By experiment, one obtains for Tl (standard enthalpy of atomisation at 298.15 K, 298 K) a cohesive energy of 182.2 kJ/mol.

Measurements on Rb (standard sublimation enthalpy, 298 K) yield a cohesive energy of 80.9 kJ/mol.

Measurements on Na (enthalpy of atomization at 298 K, 298 K) yield a cohesive energy of 108 kJ/mol.

Measurements on Ta (sublimation enthalpy to atoms) yield a cohesive energy of 782 kJ/mol.

Measurements on Se (grey, standard enthalpy of atomization) yield a cohesive energy of 227 kJ/mol.

Measurements on Zr (standard atomisation enthalpy at 298 K, 298 K) yield a cohesive energy of 609 kJ/mol.

By experiment, one obtains for Sc (enthalpy of sublimation) a cohesive energy of 377.8 kJ/mol.

Measurements on Mn (enthalpy of atomization at 298 K, 298 K) yield a cohesive energy of 281 kJ/mol.

Measurements on W (enthalpy of atomisation at 298 K, 298 K) yield a cohesive energy of 844.3 kJ/mol.

Measurements on Na (standard enthalpy of atomisation, not 0 K, 298 K) yield a cohesive energy of 107.8 kJ/mol.

By experiment, one obtains for KI a cohesive energy of 527 kJ/mol.

Measurements on Sb (heat of sublimation) yield a cohesive energy of 267.3 kJ/mol.

Measurements on Te (enthalpy of atomization at room temperature, 298 K) yield a cohesive energy of 197 kJ/mol.

By experiment, one obtains for C (graphite, atomisation enthalpy at 25 C, 298 K) a cohesive energy of 713.6 kJ/mol.

By experiment, one obtains for Cu (sublimation energy at 25 C, 298 K) a cohesive energy of 341.1 kJ/mol.

Measurements on Sm yield a cohesive energy of 203.48 kJ/mol.

Measurements on Cu (enthalpy of atomisation) yield a cohesive energy of 338 kJ/mol.

Measurements on Mg (molar heat of atomization) yield a cohesive energy of 148 kJ/mol.

Measurements on Th (atomization enthalpy of standard state, 298 K) yield a cohesive energy of 597.9 kJ/mol.

By experiment, one obtains for Pt (atomization enthalpy at 298 K, not 0 K, 298 K) a cohesive energy of 565.7 kJ/mol.

By experiment, one obtains for Pd (sublimation enthalpy to atoms at 298 K, 298 K) a cohesive energy of 376.6 kJ/mol.

Measurements on Co (enthalpy of atomisation) yield a cohesive energy of 428.4 kJ/mol.

Measurements on Al (standard atomisation enthalpy at 298 K, 298 K) yield a cohesive energy of 330 kJ/mol.

By experiment, one obtains for Nb (atomization enthalpy of standard state, 298 K) a cohesive energy of 721.3 kJ/mol.